Measurements on Na0.4512Bi0.4512Ba0.0576Sr0.04TiO3 (ceramic, perovskite, poled ceramic, 298 K) yield a piezoelectric coefficient d33 of 205 pC/N. By experiment, one obtains for BaTiO3 a piezoelectric coefficient d33 of 86.6 pC/N.